Values from experiment

Experiments find that Al (adiabatic, 298 K) has an elastic constant C12 of 60.7 GPa.
Experiment gives Ni (fcc) an elastic constant C12 of 150.8 GPa.